CrSi2 (8.5e+20 carriers per cm³, p-type, in the basal plane, Hall, 298 K) by measurement -> hole mobility 10 cm²/(V s)
Sn0.975Mn0.025Te (5.4e+20 carriers per cm³, p-type, low temperature (1.5-20 K)) by measurement -> hole mobility 108 cm²/(V s)
MnO (1473 K) by measurement -> hole mobility 0.15 cm²/(V s)
CdTe (F-43m, zincblende, 300 K) by measurement -> hole mobility 90 cm²/(V s)
B (R-3m, β-rhombohedral, approximate, thermally activated, drift, 300 K) by measurement -> hole mobility 0.08 cm²/(V s)
PbTe (2.1e+19 carriers per cm³, p-type, Au-doped, 0.019 at. %, Hall, 77 K) by measurement -> hole mobility 1600 cm²/(V s)
GaN (doping 1e16 per cm3, 300 K) by measurement -> hole mobility 40 cm²/(V s)
Ge (low field, without impurity scattering, 300 K) by measurement -> hole mobility 1780 cm²/(V s)